Experimental results

| composition | refractive index, measured |
|---|---|
| CaMnFe(PO4)2(OH)(H2O)2 (Pbca, at 589 nm, wilhelmvierlingite, greatest principal value) | 1.692 |
| Al2O3 (R-3c, sapphire, millimetre-wave frequencies; birefringent crystal, least principal value) | 3.06 |
| MgSO4(H2O)1 (at 589 nm, least principal value) | 1.523 |
| Ge (near or beyond band gap) | 4.1 |